Reported measurements

## La2O3 (film, at 100 kHz, annealed at 400 C in vacuum, SiO2-capped against moisture)
Measured results
static permittivity: 24